compound, source, cohesive energy [eV per atom]
"W (from kink-site atom binding energy, assuming 0.2 eV activation energy)", lab-measured, 9.08
InCl, lab-measured, 2.95
Ti (standard sublimation enthalpy), lab-measured, 4.91
Au (fcc), lab-measured, 3.81